Experimental results

By experiment, one obtains for ZnS (at 633 nm, β, r41, high frequency, clamped) a Pockels coefficient of -1.6 pm/V.

Measurements on CdS (at 10600 nm, hexagonal, r33) yield a Pockels coefficient of 2.75 pm/V.

Measurements on BaTiO3 (at 546 nm, tetragonal, r13, clamped) yield a Pockels coefficient of 8 pm/V.

By experiment, one obtains for LiNbO3 (at 633 nm, trigonal 3m, effective rc = r33 - (no/ne)^3 r13, unclamped) a Pockels coefficient of 21.1 pm/V.

Measurements on Ba2NaNb5O15 (at 633 nm, orthorhombic mm2, r33, clamped (high frequency)) yield a Pockels coefficient of 29 pm/V.

Measurements on ZnS (film, at 632.8 nm, cubic, r41, single-crystal film on Si (100)) yield a Pockels coefficient of 0.673 pm/V.

By experiment, one obtains for LiNbO3 (at 632.8 nm, r33, clamped, 298 K) a Pockels coefficient of 28.8 pm/V.

Measurements on RbH2AsO4 (r63, unclamped, 546-633 nm) yield a Pockels coefficient of 13 pm/V.

By experiment, one obtains for KH2PO4 (at 556 nm, r41, unclamped, 295 K) a Pockels coefficient of 8.6 pm/V.

By experiment, one obtains for ZnS (at 633 nm, wurtzite, r33, clamped) a Pockels coefficient of 1.8 pm/V.

By experiment, one obtains for LiNbO3 (at 633 nm, r22, constant stress, congruent, doped 5% Mg) a Pockels coefficient of 6.2 pm/V.

By experiment, one obtains for Ba2NaNb5O15 (at 633 nm, orthorhombic, tungsten bronze type, r42) a Pockels coefficient of 92 pm/V.

By experiment, one obtains for BaTiO3 (tetragonal perovskite, r33) a Pockels coefficient of 97 pm/V.

By experiment, one obtains for LiTaO3 (r33) a Pockels coefficient of 30.5 pm/V.

Measurements on KH2PO4 (at 633 nm, r63, adiabatic, about 10 kHz) yield a Pockels coefficient of 10.3 pm/V.

Measurements on CdTe (component not stated; the one relevant to Pockels cells) yield a Pockels coefficient of 6.8 pm/V.

Measurements on GaAs (F-43m, at 3390 nm, zincblende, r41, clamped) yield a Pockels coefficient of -1.5 pm/V.

By experiment, one obtains for LiNbO3 (at 1150 nm, r22, unclamped) a Pockels coefficient of 5.4 pm/V.

Measurements on GaAs (F-43m, at 1210 nm, zincblende, r41, clamped, from unclamped value and measured elastooptic p44, high-resistivity Cr-doped) yield a Pockels coefficient of -1.41 pm/V.

By experiment, one obtains for Ba0.25Sr0.75Nb2O6 (r51, absolute value, 298 K) a Pockels coefficient of 42 pm/V.

By experiment, one obtains for LiNbO3 (at 1150 nm, effective rc = r33-(n1/n3)^3 r13, unclamped) a Pockels coefficient of 17 pm/V.

Measurements on LiNbO3 (at 500 nm, trigonal, r42) yield a Pockels coefficient of 30 pm/V.

Measurements on CdTe (F-43m, at 23350 nm, zincblende, r41, unclamped) yield a Pockels coefficient of 5.47 pm/V.

By experiment, one obtains for BaTiO3 (tetragonal, r42 = r51) a Pockels coefficient of 1700 pm/V.